Measured properties

NpN (Fm-3m, NaCl type) by measurement -> Curie temperature 87 K
Rb0.82Mn(Fe(CN)6)0.94(H2O)1 (powder, low-temperature phase, orthorhombic) by measurement -> Curie temperature 11 K
FeCr2S4 (Fd-3m, spinel, approximate) by measurement -> Curie temperature 190 K
GdNi by measurement -> Curie temperature 73 K
GdNiAl (upper of several magnetic transitions) by measurement -> Curie temperature 58 K
UAsSe (P4/nmm, ZrSiS type) by measurement -> Curie temperature 113 K
NiCr0.5Fe1.5O4 (ceramic, nanocrystalline) by measurement -> Curie temperature 729 K
Ga0.932Mn0.068As (film) by measurement -> Curie temperature 90 K
Dy0.4Pr0.6Co5 by measurement -> Curie temperature 955 K
Mn5Ge3 (hexagonal) by measurement -> Curie temperature 296 K
BaFe12O19 (ferrimagnet) by measurement -> Curie temperature 725 K
MnSi (P213, film, B20, on Si(100), flash-lamp annealed, parasitic MnSi1.7 present, helimagnetic order) by measurement -> Curie temperature 43 K
YFe2 (amorphous, liquid-quenched metallic glass, approximate value) by measurement -> Curie temperature 270 K
UCu0.9Sb2 by measurement -> Curie temperature 113 K
MnFe2O4 (polycrystal, spinel, quenched from 1150 C) by measurement -> Curie temperature 610 K
Sr2CrReO6 (I4/m, double perovskite) by measurement -> Curie temperature 620 K
Fe91Zr7B2 (amorphous, as-quenched ribbon, approximate) by measurement -> Curie temperature 230 K
HoMo6S8 (Chevrel phase) by measurement -> Curie temperature 0.6 K
Ga0.983Mn0.017As (film, as grown, unannealed; composition from total Mn concentration) by measurement -> Curie temperature 40 K
Fe90Sc10 (amorphous) by measurement -> Curie temperature 98 K
Bi2NiMnO6 (bulk) by measurement -> Curie temperature 140 K
Gd0.14Er0.86Al2 (approximate) by measurement -> Curie temperature 40 K
Ga0.975Mn0.025As (film, approximate, low-temperature MBE grown) by measurement -> Curie temperature 40 K
MnSb (P63/mmc, NiAs type) by measurement -> Curie temperature 583 K